Experimental results

formula	unit cell (experimental)
Ni5P2 (Ni5P2 LT, annealed at 850 C, multiphase sample)	a = 6.616 Å, c = 12.302 Å
CaBr2 (C35 type)	a = 6.55 Å, b = 6.88 Å, c = 4.34 Å
MgHPO4(H2O)3 (newberyite)	a = 10.208 Å, b = 10.684 Å, c = 10.013 Å
DyFe2SiC (YNiAl2 type)	a = 3.712 Å, b = 10.531 Å, c = 6.863 Å
La (Fm-3m, β (ccp))	a = 5.303 Å
Zr(Al0.5Fe0.5)2 (P63/mmc, C14)	a = 5.15 Å, c = 8.372 Å
SmN (powder, in multiphase product, ammonia at 450 C)	a = 5.051 Å
CuHgSI (orthorhombic, low-temperature)	a = 7.183 Å, b = 8.343 Å, c = 6.989 Å
SiO2 (high quartz (β quartz), 873 K)	a = 5.01 Å, c = 5.47 Å
CsH (Fm-3m, rocksalt)	a = 6.388 Å
CdHg(SCN)4	c = 4.218 Å
Ga7Sb7Te8Cl26 (triclinic, 123 K)	a = 10.759 Å, b = 15.601 Å, c = 18.861 Å
Y0.92Er0.08BO3 (H-YBO3 (high-temperature vaterite-type, monoclinic C2/c), unquenchable high-temperature phase, 11B-enriched)	a = 12.202 Å, b = 7.067 Å, c = 9.342 Å
NbC0.71 (Fm-3m, cubic B1)	a = 4.431 Å
FeOOH (goethite)	a = 9.956 Å, b = 3.022 Å, c = 4.608 Å
NdCoGa (TiNiSi type)	a = 7.358 Å, c = 6.803 Å
(Pb2FeS3)0.58NbS2 (orthorhombic misfit layer, both sublattices)	b = 5.803 Å
SiO2 (silica-ZSM-5 (MFI), porosil framework, may contain organic template)	a = 20.1 Å, b = 19.9 Å, c = 13.4 Å
Ru (hcp)	a = 2.699 Å, c = 4.273 Å
Zn (hexagonal, 298 K)	a = 2.665 Å, c = 4.947 Å
Pu3Se4 (I-43d, cubic, Th3P4 type)	a = 8.77 Å
NbSi2 (P6422, CrSi2 type)	a = 4.797 Å, c = 6.592 Å
Rb6P6O18 (Pa-3)	a = 16.23 Å
Sm2SnS5 (orthorhombic, Sm2SnS5 type)	a = 11.18 Å, b = 7.76 Å, c = 3.9 Å
CoSi2 (cubic)	a = 5.364 Å
InAlZn2O5 (P63/mmc, (1,2)-type)	a = 3.295 Å, c = 22.56 Å
CeAsO4 (gasparite)	a = 6.937 Å, b = 7.137 Å, c = 6.738 Å
LiTaO3 (powder, doped with 0.08 mol% Fe2O3, melt Li/Ta 0.951)	a = 5.16 Å, c = 13.792 Å
MgAg (Pm-3m, B2)	a = 3.311 Å
Zr (Im-3m, bcc, 1123 K)	a = 3.61 Å
Co(IO3)2 (P6322)	a = 10.956 Å, c = 5.082 Å
Hg4GeS6 (low-temperature monoclinic)	a = 12.345 Å